Reported measurements

In the laboratory, Gd3Sc2Ga3O12 (Ia-3d, at 1060 nm, garnet) shows a refractive index of 1.943. In the laboratory, Na10Th2(SO4)9(H2O)5 (least principal value) shows a refractive index of 1.531. In the laboratory, KGaSiO4 (at 589 nm, greatest principal value) shows a refractive index of 1.579. According to lab measurements, MgCl2(H2O)6 (at 589 nm, bischofite, greatest principal value) has a refractive index of 1.519. According to lab measurements, C (Fd-3m, diamond, typical value) has a refractive index of 2.417. According to lab measurements, Al2Si2O5(OH)4 (at 589 nm, kaolinite, greatest principal value) has a refractive index of 1.566. According to lab measurements, NaBePO4 (at 589 nm, beryllonite, greatest principal value) has a refractive index of 1.56. In the laboratory, CeO2 (film, at 589 nm) shows a refractive index of 2.25. In the laboratory, CaCO3 (R-3c, at 200 nm, calcite, relative to air, in the basal plane, 293 K) shows a refractive index of 1.9028. In the laboratory, Al3(OH)3(PO4)2(H2O)5 (at 589 nm, wavellite, varies between samples, least principal value) shows a refractive index of 1.525. According to lab measurements, CaAl2Si4O12(H2O)6 (R-3m, at 589 nm, chabazite, natural mineral sample, in the basal plane) has a refractive index of 1.481. According to lab measurements, NaAlSi3O8 (at 589 nm, low albite, greatest principal value) has a refractive index of 1.538. In the laboratory, Al2O3 (R-3c, at 104384 nm, sapphire, along c) shows a refractive index of 3.4766. In the laboratory, Si (at 2150 nm) shows a refractive index of 3.45. In the laboratory, CaCO3 (at 589 nm, aragonite, average over directions) shows a refractive index of 1.63. According to lab measurements, Ti (film, at 650 nm) has a refractive index of 3.03. In the laboratory, Ni (film, at 2000 nm, 298 K) shows a refractive index of 3.74. In the laboratory, YVO4 (at 587.56 nm, along c) shows a refractive index of 2.2294. According to lab measurements, MgAl2O4 (Fd-3m, at 589 nm, spinel, synthetic) has a refractive index of 1.728. According to lab measurements, Si has a refractive index of 3.446. In the laboratory, K2Ca(CO3)2 (at 589 nm, along c) shows a refractive index of 1.48. According to lab measurements, SiO2 (amorphous, at 470 nm, fused quartz, 298 K) has a refractive index of 1.462. In the laboratory, CaSi2Nd2O8 (at 589 nm, in the basal plane) shows a refractive index of 1.903. In the laboratory, (NH4)2NaFe(CN)6 (at 589 nm, middle principal value) shows a refractive index of 1.587.